{"formula": "FeSi2 (ζ, tP3)", "source": "measured", "unit cell": "a = 2.69 Å"}
{"formula": "CuSeO3(H2O)2 (clinochalcomenite)", "source": "measured", "unit cell": "a = 8.18 Å, b = 8.61 Å, c = 6.29 Å"}
{"formula": "Pr3Ru4Ge13 (Pm-3n, Pr3Rh4Sn13 type)", "source": "measured", "unit cell": "a = 9.07 Å"}
{"formula": "Na8Eu2(Ge2S6)2 (monoclinic)", "source": "measured", "unit cell": "a = 6.85 Å, b = 11.81 Å, c = 7.74 Å"}
{"formula": "Ca1.66Na0.34Mg0.33AlSi1.67O7 (P-421m, melilite)", "source": "measured", "unit cell": "a = 7.72 Å, c = 5.04 Å"}
{"formula": "CaTiO3 (orthorhombic perovskite)", "source": "measured", "unit cell": "a = 5.38 Å, b = 5.44 Å, c = 7.64 Å"}
{"formula": "Ga (orthorhombic)", "source": "measured", "unit cell": "a = 4.51 Å, c = 7.64 Å"}
{"formula": "Mg3Sb2 (P-3m1, α)", "source": "measured", "unit cell": "a = 4.57 Å, c = 7.23 Å"}
{"formula": "Nb2O5 (T (orthorhombic), 298 K)", "source": "measured", "unit cell": "c = 3.93 Å"}
{"formula": "Na6Pd(SO3)4(H2O)2 (I41/a, tetragonal)", "source": "measured", "unit cell": "a = 16.49 Å, c = 10.66 Å"}
{"formula": "CdIn2Te4 (I-4, thiogallate)", "source": "measured", "unit cell": "a = 6.23 Å"}
{"formula": "Ti5Si3 (P63/mcm, Mn5Si3 type (D8_8), exact alloy composition not known)", "source": "measured", "unit cell": "a = 7.46 Å, c = 5.16 Å"}